formula & method & transition pressure [GPa] \\
\hline
Sb (R-3m, Sb-I (hR6-As type), to Sb-IV, monoclinic incommensurate host-guest structure, 298 K) & experiment & 8.2 \\
LaAg (Pm-3m, CsCl type, to oP4-AuCd type, 298 K) & experiment & 5 \\
SiO2 (β-quartz, to α-quartz, 1088 K) & experiment & 1 \\
C60 (2D tetragonal polymer, to 3D cross-linked polymer, irreversible, approximate) & experiment & 24 \\
GaP (to metallic high-pressure phase, under shock loading normal to (221)) & experiment & 22.9 \\
KCN (I, to II, 353 K) & experiment & 0.47 \\
Sb (298 K) & experiment & 8.3357 \\
Mg2SiO4 (olivine, to wadsleyite, 1873 K) & experiment & 15 \\
RbH (Pm-3m, CsCl type, to orthorhombic CrB structure) & experiment & 85 \\
Tm (hP4, to hR24) & experiment & 61 \\
Ba (tI10.8 incommensurate host-guest, to high-pressure hP2, Mg type (hcp), 298 K) & experiment & 45 \\
Pb3(PO4)2 (ferroelastic transition, hydrostatic conditions) & experiment & 1.8 \\
Ba8Si46 (clathrate, to amorphous phase, irreversible) & experiment & 40 \\
CuScO2 (film, unidentified high-pressure phase, second transition, to another unidentified high-pressure structure) & experiment & 18 \\
CaAl2Si2O8 (P-1, anorthite, P-1, to I-1 structure, first-order, highly ordered (Qod = 0.92)) & experiment & 2.61 \\
H2O (ice V, to ice VI, increasing pressure, 233 K) & experiment & 0.8 \\
PbSe (cubic, to orthorhombic structure) & experiment & 4 \\
P (Cmce, black phosphorus (A17, PI), to rhombohedral A7 (PV)) & experiment & 4.2 \\
CsPbI3 (orthorhombic, to monoclinic, 298 K) & experiment & 3.9 \\